| formula | bond length [Å], measured |
|---|---|
| RbCl (Fm-3m, rocksalt, for Rb-Cl) | 3.267 |
| Pt(NH3)4PtCl4 (P4/mnc, Magnus green salt, tetragonal, for Pt-Cl) | 2.34 |
| ZnTe (F-43m, zincblende, from the lattice constant, for Zn-Te) | 2.6425 |
| Au (Fm-3m, fcc, stated as at the melting point, for Au-Au) | 2.88 |
| ZnS (sphalerite, for Zn-S) | 2.36 |
| BaMnO3 (P63/mmc, hexagonal, high-temperature, four-formula cell, shorter of two distances, for Ba-O) | 2.83 |
| Mg3Si4O10(OH)2 (talc, mean over M(1) octahedron, for Mg-O) | 2.071 |
| V2O5 (orthorhombic, short vanadyl bond, for V-O) | 1.58 |